Measured properties

## ZnSe (infrared Abbe number for 8-12 um)
Experimental results
Abbe number: 58